Reported measurements

SbCu3 (298 K) by measurement -> formation enthalpy -2.5 kcal/mol
CaC2 (tetragonal) by measurement -> formation enthalpy -14 kcal/mol
KMg3AlSi3O10F2 (fluorphlogopite, 298 K) by measurement -> formation enthalpy -1500 kcal/mol
KNCO by measurement -> formation enthalpy -98 kcal/mol
BeCl2 by measurement -> formation enthalpy -122 kcal/mol
MgCl2 (298 K) by measurement -> formation enthalpy -151 kcal/mol
Ca3(PO4)2 (298 K) by measurement -> formation enthalpy -986 kcal/mol
GdI3 (298 K) by measurement -> formation enthalpy -148 kcal/mol
Sm2(SO4)3(H2O)8 (298 K) by measurement -> formation enthalpy -1510 kcal/mol
TaN (298 K) by measurement -> formation enthalpy -58 kcal/mol
Ni(NO3)2 (298 K) by measurement -> formation enthalpy -102 kcal/mol
CuCl (298 K) by measurement -> formation enthalpy -33 kcal/mol
ZnF2 (P42/mnm, rutile, 298 K) by measurement -> formation enthalpy -183 kcal/mol
NiS0.84 (298 K) by measurement -> formation enthalpy -20 kcal/mol
KCl by measurement -> formation enthalpy -105 kcal/mol
FeI2 (298 K) by measurement -> formation enthalpy -27 kcal/mol
UO2(NO3)2(H2O)2 (298 K) by measurement -> formation enthalpy -480 kcal/mol
Cu2S (298 K) by measurement -> formation enthalpy -18 kcal/mol
InS (298 K) by measurement -> formation enthalpy -32 kcal/mol
HgSe (298 K) by measurement -> formation enthalpy -10 kcal/mol
NH2OH(HNO3) (solid, 298 K) by measurement -> formation enthalpy -86 kcal/mol
CdGa2O4 (298 K) by measurement -> formation enthalpy -324 kcal/mol
LaS2 (298 K) by measurement -> formation enthalpy -157 kcal/mol
USb2 (298.15 K) by measurement -> formation enthalpy -42 kcal/mol
KBO2 (298 K) by measurement -> formation enthalpy -238 kcal/mol
CaTiSiO5 (sphene) by measurement -> formation enthalpy -619 kcal/mol
Ca(H2PO4)2 (amorphous) by measurement -> formation enthalpy -744 kcal/mol
CuS by measurement -> formation enthalpy -12 kcal/mol
AgP3 (298 K) by measurement -> formation enthalpy -17 kcal/mol
Sr2Fe2O5 (298 K) by measurement -> formation enthalpy -510 kcal/mol
Hg(SCN)2 (291 K) by measurement -> formation enthalpy 52 kcal/mol
CuBr(NH3) by measurement -> formation enthalpy -52 kcal/mol